Laboratory data

| formula | unit cell, experimental |
|---|---|
| RbFe11O17 (P63/mmc, KFe11O17 type) | a = 5.927 Å, c = 23.88 Å |
| LaVO3 (perovskite, doubled cubic or pseudocubic cell, 8 ABX3 formulas) | a = 7.842 Å |